| compound | refractive index, lab-measured |
|---|---|
| BaSO4 (at 589 nm, mean index, filler) | 1.6 |